[lab-measured] MnSi1.7 (298 K): heat capacity = 14.007 cal/(mol K)
[lab-measured] MnTiO3 (298 K): heat capacity = 23.86 cal/(mol K)
[lab-measured] MnTiO3 (I, 290 K): heat capacity = 23.63 cal/(mol K)
[lab-measured] CeO2 (299 K): heat capacity = 15.79 cal/(mol K)
[lab-measured] Ni3S2 (α, 298 K): heat capacity = 28.119 cal/(mol K)
[lab-measured] KBr (298 K): heat capacity = 12.52 cal/(mol K)
[lab-measured] PbCrO4 (292 to 323 K): heat capacity = 29.1 cal/(mol K)
[lab-measured] Ru (α, 298.16 K): heat capacity = 5.7 cal/(mol K)
[lab-measured] Fe2O3 (300 K): heat capacity = 24.9 cal/(mol K)
[lab-measured] Cd (constant pressure, 293 K): heat capacity = 6.2 cal/(mol K)
[lab-measured] Ca (solid I, 298 K): heat capacity = 6.3 cal/(mol K)
[lab-measured] Fe2O3(H2O)3 (286 to 373 K): heat capacity = 47.8 cal/(mol K)
[lab-measured] Mg2SiO4 (α, 298 K): heat capacity = 28.18 cal/(mol K)
[lab-measured] BeAl2O4 (298 K): heat capacity = 25.18 cal/(mol K)
[lab-measured] Cu3N (constant value given for 273-373 K, 298 K): heat capacity = 21.7 cal/(mol K)
[lab-measured] Cs (bcc, 293 K): heat capacity = 7.5 cal/(mol K)
[lab-measured] TiS2 (298 K): heat capacity = 16.23 cal/(mol K)
[lab-measured] Fe (mean between 0 and 100 C, 273 to 373 K): heat capacity = 6.14 cal/(mol K)
[lab-measured] Ca2Al2SiO7 (gehlenite, 298 K): heat capacity = 49.09 cal/(mol K)
[lab-measured] Y2(SO4)3 (mean over the temperature range, 273 to 373 K): heat capacity = 61.5 cal/(mol K)
[lab-measured] Fe2O3 (hematite, 298 K): heat capacity = 25 cal/(mol K)
[lab-measured] Mg3Si2O5(OH)4 (antigorite, 298 K): heat capacity = 65.47 cal/(mol K)
[lab-measured] Tl (α, 298 K): heat capacity = 6.289 cal/(mol K)
[lab-measured] NdTe (298 K): heat capacity = 11.995 cal/(mol K)
[lab-measured] BeI2 (298.15 K): heat capacity = 16.48 cal/(mol K)
[lab-measured] Rh (Fm-3m, fcc): heat capacity = 6.11 cal/(mol K)
[lab-measured] K3PO4 (298 K): heat capacity = 39.34 cal/(mol K)
[lab-measured] Eu (bcc, 298 K): heat capacity = 6.61 cal/(mol K)
[lab-measured] WO2Cl2 (298 K): heat capacity = 24.95 cal/(mol K)
[lab-measured] RbI (298 K): heat capacity = 12.5 cal/(mol K)
[lab-measured] Al2SiO5 (kyanite, 298 K): heat capacity = 29.24 cal/(mol K)
[lab-measured] Bi2S3 (298 K): heat capacity = 30.7 cal/(mol K)